Values from experiment

compound	formation enthalpy (measured) [kJ/mol]
SnO2 (P42/mnm, rutile)	-580
UO2SO4(H2O)3 (298.15 K)	-2751.5
Mn(NO3)2 (298 K)	-576.26
Bi2Se3 (R-3m)	-139.95
SiO2 (coesite, 298 K)	-905.47
Zn(NO3)2(H2O)2	-1110.4
GaSb (F-43m, zincblende, 300 K)	-43.9
TiH1.97 (298 K)	-120
HPO3 (relative to white phosphorus, 298 K)	-955
Nd2S3 (298 K)	-1125.5
CdSeO4(H2O) (298.15 K)	-943.05
H2MoO4(H2O) (yellow form, 298 K)	-1360
TiH2 (extrapolated from earlier experimental results, 298 K)	-144.35
CaMgSiO4 (Pnma, monticellite, 298 K)	-2251
CsOH (α, 298 K)	-416.7
Hg(CN)2 (tetragonal, 298 K)	261.5
MnCO3 (rhodochrosite, 298 K)	-894.7
Fe3O4 (cubic, 293 K)	-1117
VCl3 (298 K)	-586
HgCl2	-224.4
H3PO2	-615
CsI (Pm-3m, B2, 298.15 K)	-346.6
SrO2 (298 K)	-641.42
CoSb (hexagonal, 298 K)	-41.8